Reported measurements

[measured] SiO2 (quartz, -S13/S33, stress along c, along c, 298 K): Poisson's ratio = 0.13
[measured] Nb (Im-3m, polycrystal, bcc, from sound speeds, textured <110> along BD): Poisson's ratio = 0.4
[measured] Si (film, polysilicon film, approximate): Poisson's ratio = 0.23
[measured] Au (polycrystal, commercial purity, 298 K): Poisson's ratio = 0.42